{"formula": "Bi0.51Na0.49Sc0.02Ti0.98O3 (ceramic)", "source": "experimental", "piezoelectric coefficient d33 [pC/N]": 74.7}